Laboratory data

Ni2SiO4 | experimental | magnetic order antiferromagnetic
La0.5Ca0.5Mn0.9Cu0.1O3 | experimental | magnetic order antiferromagnetic
ErRh1.1Sn3.6 | experimental | magnetic order ferromagnetic
NaNiF3 (Pnma, orthorhombic, canted, weak ferromagnetic moment) | experimental | magnetic order antiferromagnetic